Pd (chemical diffusion, for H) | experimental | activation energy of diffusion 5 kcal/mol
Ti (β, for Fe, 1273 to 1473 K) | experimental | activation energy of diffusion 31.3 kcal/mol
Fe (polycrystal, α, for Cr, 1048 to 1148 K) | experimental | activation energy of diffusion 57.5 kcal/mol
Ag0.562Mg0.438 (Pm-3m, B2, for Ag, 823 to 973 K) | experimental | activation energy of diffusion 38.3 kcal/mol
Pd0.97Ni0.03 (for T) | experimental | activation energy of diffusion 5.6 kcal/mol
Pd0.98V0.02 (for T) | experimental | activation energy of diffusion 5.7 kcal/mol
Pd0.8Cu0.2 (for T) | experimental | activation energy of diffusion 5.6 kcal/mol
Nb0.15Ti0.85 (polycrystal, for Nb, 1123 to 1573 K) | experimental | activation energy of diffusion 39.3 kcal/mol
ZrSiO4 (zircon, approximate, portions of low-temperature gas release, for He) | experimental | activation energy of diffusion 40 kcal/mol
Fe (Fm-3m, austenite (γ, fcc), for Cr) | experimental | activation energy of diffusion 75 kcal/mol
U0.906Mo0.094 (for U, 1073 to 1313 K) | experimental | activation energy of diffusion 33 kcal/mol
Nb (polycrystal, for U, 2073 to 2273 K) | experimental | activation energy of diffusion 76.7 kcal/mol
Ag (for Ag, 773 to 1173 K) | experimental | activation energy of diffusion 44.27 kcal/mol
Li2Si2O5 (amorphous, glass, below Tg, for Na) | experimental | activation energy of diffusion 26.15 kcal/mol
Sn (β, for Sn, in the basal plane) | experimental | activation energy of diffusion 25.9 kcal/mol
Cd (hcp, for Cd, in the basal plane) | experimental | activation energy of diffusion 19.1 kcal/mol
Ni0.85Cr0.15 (for Ni) | experimental | activation energy of diffusion 80.5 kcal/mol
KAl11O17 (β-alumina, for K, in the basal plane, 473 to 673 K) | experimental | activation energy of diffusion 5.36 kcal/mol
Fe (polycrystal, γ, for Ni) | experimental | activation energy of diffusion 67 kcal/mol
Ni0.947W0.053 (for Ni, 1373 to 1573 K) | experimental | activation energy of diffusion 80.6 kcal/mol
Pr (polycrystal, α, for Co, 933 to 1053 K) | experimental | activation energy of diffusion 16.4 kcal/mol
Co0.043Ni0.957 (polycrystal, contains 0.1-0.2% Mg, for Co, 1483 to 1643 K) | experimental | activation energy of diffusion 62.4 kcal/mol
ZrN (Fm-3m, polycrystal, rock-salt, chemical diffusion, for N, 1623 to 1973 K) | experimental | activation energy of diffusion 60 kcal/mol
Kr (solid, for Kr, 90 to 115 K) | experimental | activation energy of diffusion 4.8 kcal/mol